Measured properties

CoSO4(H2O)7 (monoclinic, monoclinic, unique axis along z) by measurement -> elastic constant C22 37 GPa
U (α, 293 K) by measurement -> elastic constant C22 199 GPa
Na2SO4 (thenardite, 298 K) by measurement -> elastic constant C22 105 GPa
MgSiO3 (enstatite (orthorhombic)) by measurement -> elastic constant C22 178 GPa
HIO3 (α) by measurement -> elastic constant C22 58 GPa
Cs2SO4 (orthorhombic, 293 K) by measurement -> elastic constant C22 43 GPa
CaMgSi2O6 (diopside, 298 K) by measurement -> elastic constant C22 175 GPa
Co2SiO4 (400 K) by measurement -> elastic constant C22 193 GPa
Mg2SiO4 (forsterite, 298 K) by measurement -> elastic constant C22 200 GPa